Experimental results

As measured, CoCl2 (trigonal) is found to have a melting point of 1013 K.
Cl2O (solid) was studied experimentally, and its melting point equals 152.6 K.